Measured properties

## CaZn(CO3)2 (R-3, minrecordite, natural crystal, slightly Mg- and Fe-bearing)
Lab-measured results
density: 3.45 g/cm³